Reported measurements

Experiment gives Cu3(CO3)2(OH)2 (azurite, specific gravity of mineral) a density of 3.8 g/cm³.